Values from experiment

formula	saturation moment per atom (measured) [μB]
GdCo4Al (4.2 K)	0.36
CoFe2O4 (inverse spinel)	0.471